Experiment gives Gd2Mg3Zn3 (cubic) a unit cell of a = 6.857 Å.

Experiment gives TiO2 (brookite) a unit cell of a = 9.184 Å, b = 5.447 Å, c = 5.154 Å.

Experiments find that HNa10B18O30(OH)5 has a unit cell of a = 9.326 Å, b = 11.851 Å, c = 6.691 Å.

Experiments find that BaUO3 (perovskite, cubic or pseudocubic cell) has a unit cell of a = 4.4 Å.

Experiments find that Cu8.12Fe0.29Bi11.54S22 (hodrushite, monoclinic A2/m) has a unit cell of a = 27.21 Å, c = 17.58 Å.

Experiment gives Tl (P63/mmc, α, hcp) a unit cell of a = 3.456 Å, c = 5.524 Å.

Experiments find that AgI (P63mc, wurtzite) has a unit cell of a = 4.589 Å, c = 7.509 Å.

Experiments find that NpAl4 (UAl4 type) has a unit cell of a = 4.42 Å, b = 6.26 Å, c = 13.71 Å.

Experiments find that Pb4Sb6S13 (robinsonite, triclinic) has a unit cell of a = 16.519 Å.

Experiments find that Bi1.5Gd0.5O3 (Fm-3m, cubic, 292 K) has a unit cell of a = 5.521 Å.

Experiment gives NH4CoF3 (Pm-3m, cubic perovskite, 298 K) a unit cell of a = 4.132 Å.

Experiments find that Ge12Sb2Te15 (trigonal) has a unit cell of c = 10.36 Å.

Experiments find that ZrP (Fm-3m, α, NaCl type, may contain oxygen) has a unit cell of a = 5.244 Å.

Experiment gives ErPdSn (P-62m, Fe2P type) a unit cell of a = 7.43 Å, c = 3.94 Å.

Experiment gives UAsS (P4/nmm, PbFCl type) a unit cell of a = 3.878 Å, c = 8.164 Å.

Experiments find that Cr0.15Ni0.55Fe2.3O4 (Fd-3m, powder, spinel) has a unit cell of a = 8.357 Å.

Experiments find that SiS2 has a unit cell of a = 5.6 Å, b = 5.53 Å, c = 9.55 Å.

Experiment gives NH4CuWO2F5(H2O)4 (P4/n) a unit cell of a = 7.707 Å, c = 8.419 Å.

Experiments find that NaZn13 (face-centred cubic) has a unit cell of a = 12.284 Å.

Experiment gives Hf2Ge (I4/mcm, CuAl2 type) a unit cell of a = 6.574 Å, c = 5.361 Å.

Experiments find that Sm (hcp (nonprimitive), along a) has a unit cell of a = 3.629 Å.

Experiment gives GdCoGa2 (NdNiGa2 type) a unit cell of a = 4.118 Å, b = 17.876 Å, c = 4.001 Å.

Experiments find that Al2O3 (sapphire) has a unit cell of a = 4.765 Å, c = 12.982 Å.

Experiment gives Ga0.36In0.64P (polycrystal, 300 K) a unit cell of a = 5.72 Å.